Band-gap energy
- titanium oxybromide: 1.65 eV
- AgGaO2 (β): 2.18 eV